Experimental results

| compound | superconducting temperature [K], measured |
|---|---|
| Nb0.058Mo0.346Re0.139Ru0.380Rh0.077 (P63/mmc, hcp) | 7.54 |
| Ta2B | 3.12 |
| Cd2Re2O7 (pyrochlore) | 1 |
| URu2Si2 (approximate value) | 1.5 |
| RhTh | 0.36 |
| Nb0.05Mo0.20Re0.30Ru0.35Rh0.10 (P63/mmc, hcp, nominal composition) | 5.46 |
| BaHg (Pm-3m, CsCl type) | 2.32 |
| La0.2Ce0.2Pr0.2Nd0.2Sm0.2O0.5F0.5BiS2 (P4/nmm, layered P4/nmm) | 4.3 |
| BCMo2 | 7.1 |
| BiPd (orthorhombic) | 3.7 |
| La1.85Sr0.15CuO4 (ceramic, midpoint) | 32 |
| ScRu2 | 2.2 |